{"formula": "Li2Pt3B", "source": "measured", "superconducting temperature [K]": 2.6}